- Mo0.618Ta0.382 (411 K): Vickers hardness (lab-measured) 389 kgf/mm²